Values from experiment

Q: What hole mass has been measured for Sb2Te3 (R-3m, upper valence band, pocket principal axis m3)?
A: 0.127 m_e.

Task: give the experimental result for Si (heavy holes, 300 K).
Answer: hole mass 0.52 m_e

Q: What hole mass has been measured for Si (approximate)?
A: 0.39 m_e.

Task: give the experimental result for InSb (heavy holes, 300 K).
Answer: hole mass 0.43 m_e

Task: give the experimental result for CdTe (F-43m, zincblende, 300 K).
Answer: hole mass 0.63 m_e

Task: give the experimental result for Ge (heavy holes).
Answer: hole mass 0.354 m_e

Task: give the experimental result for InAs (4 K).
Answer: hole mass 0.4 m_e

Q: What hole mass has been measured for Cu2S (γ, 300 K)?
A: 1.7 m_e.

Q: What hole mass has been measured for InAs (F-43m, zincblende, averaged, light holes)?
A: 0.026 m_e.

Task: give the experimental result for Si (average over warped band, light holes).
Answer: hole mass 0.16 m_e

Task: give the experimental result for InAs (298 K).
Answer: hole mass 0.41 m_e

Q: What hole mass has been measured for GaSb (F-43m, zincblende, density-of-states, 77 K)?
A: 0.4 m_e.

Task: give the experimental result for Ge (Fd-3m, diamond, B parallel to [110], heavy holes, 4 K).
Answer: hole mass 0.352 m_e

Task: give the experimental result for Ga0.47In0.53As (300 K).
Answer: hole mass 0.5 m_e

Q: What hole mass has been measured for PbS (averaged hole mass)?
A: 0.25 m_e.

Task: give the experimental result for TlBr (Pm-3m, CsCl structure, polaron mass, X point, along perpendicular).
Answer: hole mass 0.75 m_e

Q: What hole mass has been measured for InP (n-type, heavy holes)?
A: 0.45 m_e.

Task: give the experimental result for ZnSe (F-43m, zincblende, 300 K).
Answer: hole mass 0.75 m_e

Q: What hole mass has been measured for Ge (Fd-3m, diamond, averaged over directions, heavy holes)?
A: 0.3 m_e.

Task: give the experimental result for Pb0.71Sn0.29Te (1e+18 carriers per cm³, rhombohedrally distorted, below structural transition, cyclotron mass, minimum-area orbit of L+ valley, low temperature, p-type, transverse).
Answer: hole mass 0.035 m_e

Task: give the experimental result for GaSb (band curvature mass, light holes, 298 K).
Answer: hole mass 0.06 m_e

Task: give the experimental result for Si (averaged curvature mass, light holes, 300 K).
Answer: hole mass 0.16 m_e

Task: give the experimental result for MnTe (2.5e+17 carriers per cm³, hexagonal, p-type, from thermopower and resistivity, 100 K).
Answer: hole mass 0.35 m_e

Task: give the experimental result for GaP (light holes).
Answer: hole mass 0.16 m_e

Task: give the experimental result for InSb (light holes).
Answer: hole mass 0.0149 m_e

Task: give the experimental result for CdInS2 (tetragonal (β)).
Answer: hole mass 0.44 m_e

Q: What hole mass has been measured for InSb (density-of-states)?
A: 0.52 m_e.

Q: What hole mass has been measured for CdSe (in the basal plane)?
A: 0.4 m_e.

Q: What hole mass has been measured for ZnSe (F-43m, zincblende, heavy holes)?
A: 0.78 m_e.

Task: give the experimental result for InP (F-43m, zincblende, 300 K).
Answer: hole mass 0.5 m_e

Task: give the experimental result for Hg0.9Cd0.1Te (7.8e+18 carriers per cm³, p-type, heavy holes).
Answer: hole mass 0.37 m_e

Q: What hole mass has been measured for PbTe (low temperature, longitudinal)?
A: 0.38 m_e.